Measured properties

Na21Mg(SO4)10Cl3 (dansite, 293 K) was studied experimentally, and its density equals 2.6 g/cm³.
Ca2Al2SiO7 (P-421m, gehlenite, 298 K) was studied experimentally, and its density equals 3 g/cm³.
As measured, CsF is found to have a density of 4.7 g/cm³.
As measured, Tb (hexagonal, 293 K) is found to have a density of 8.3 g/cm³.
As measured, NaCu2(SO4)2(OH)(H2O) (natrochalcite) is found to have a density of 3.5 g/cm³.
As measured, H2O (ice III, 110 K) is found to have a density of 1.1 g/cm³.
Ca4(PO4)2O (P21, monoclinic (hilgenstockite), calculated from unit cell, 298 K) was studied experimentally, and its density equals 3.1 g/cm³.
As measured, Zr2S3 is found to have a density of 4.6 g/cm³.